Ti (polycrystal, β, second of two Arrhenius terms, for Ti, 1173 to 1813 K) | lab-measured | diffusion prefactor D0 1.09 cm²/s
Fe (α, interstitial, 0.02% C, for C, 297 to 347 K) | lab-measured | diffusion prefactor D0 0.0316 cm²/s
U (γ, chemical diffusion, dilute solute, for Ce, 1073 to 1273 K) | lab-measured | diffusion prefactor D0 3.92 cm²/s
V0.01Zr0.99 (polycrystal, for Zr, 1166 to 1480 K) | lab-measured | diffusion prefactor D0 5.9e-05 cm²/s
Ni0.473Al0.527 (δ, for Co, 1323 to 1623 K) | lab-measured | diffusion prefactor D0 0.047 cm²/s
Ni (for Co, 1173 to 1523 K) | lab-measured | diffusion prefactor D0 1.46 cm²/s
Si (substitutional mechanism, for Sb) | lab-measured | diffusion prefactor D0 12.9 cm²/s
Si (intrinsic, neutral-vacancy term, for P) | lab-measured | diffusion prefactor D0 3.9 cm²/s
ZnS (Zn pressure 1 atm, for Zn, 1213 to 1303 K) | lab-measured | diffusion prefactor D0 15000 cm²/s
ZrC0.97 (for Zr, 2573 to 3073 K) | lab-measured | diffusion prefactor D0 1000 cm²/s
Al2O3 (α, undoped, lattice diffusion, for O) | lab-measured | diffusion prefactor D0 206 cm²/s
Ca5(PO4)3OH (ceramic, hydroxyapatite, water vapour pressure 30.7 kPa, for Sr, 1273 to 1673 K) | lab-measured | diffusion prefactor D0 20 cm²/s
Li (self-diffusion, for Li) | lab-measured | diffusion prefactor D0 0.39 cm²/s
CdTe (Te-saturated crystals, for Te, 783 to 1203 K) | lab-measured | diffusion prefactor D0 0.000166 cm²/s
Al0.455Ni0.545 (polycrystal, for Ni, 1273 to 1623 K) | lab-measured | diffusion prefactor D0 0.15 cm²/s
Eu (bcc, for Eu, 771 to 1074 K) | lab-measured | diffusion prefactor D0 1 cm²/s
KCl (saturation value, fully associated complexes, for Pb, 646 to 773 K) | lab-measured | diffusion prefactor D0 0.11 cm²/s
CdO (for O, 903 to 1128 K) | lab-measured | diffusion prefactor D0 3800000 cm²/s
Nb0.10U0.90 (polycrystal, for U, 1073 to 1313 K) | lab-measured | diffusion prefactor D0 0.000166 cm²/s
Al (interdiffusion, at 0 at.% Mg, for Mg, 523 to 713 K) | lab-measured | diffusion prefactor D0 1 cm²/s
Se (for In, 490 K) | lab-measured | diffusion prefactor D0 5.2e-06 cm²/s
Ni (fcc, for C) | lab-measured | diffusion prefactor D0 0.08 cm²/s
PbS (Fm-3m, rock-salt, for Ni, 473 to 773 K) | lab-measured | diffusion prefactor D0 17.8 cm²/s
Zr0.9897Nb0.0103 (for Zr, 1173 to 1473 K) | lab-measured | diffusion prefactor D0 3.83e-05 cm²/s
HgSe (for Sb) | lab-measured | diffusion prefactor D0 6.3e-05 cm²/s
ZrC (for C) | lab-measured | diffusion prefactor D0 132 cm²/s
Ni0.842Mn0.148Sn0.01 (for Mn) | lab-measured | diffusion prefactor D0 0.55 cm²/s
Ni (for Te, 1135 to 1553 K) | lab-measured | diffusion prefactor D0 2.6 cm²/s
Fe0.945Si0.055 (for Fe, 1013 to 1373 K) | lab-measured | diffusion prefactor D0 7.2 cm²/s
Mg (P63/mmc, hcp, second of two lattice directions, for Mg) | lab-measured | diffusion prefactor D0 1.5 cm²/s
Fe (Im-3m, α, non-magnetic (paramagnetic) α-iron, for Mo) | lab-measured | diffusion prefactor D0 10 cm²/s
Co0.726Ni0.274 (for Ni, 1436 to 1683 K) | lab-measured | diffusion prefactor D0 1.6 cm²/s